Values from experiment

composition	heat capacity (experimental) [J/(mol K)]
Na2B4O7(H2O)5 (tincalconite)	384
Pr (α, dhcp, 300 K)	27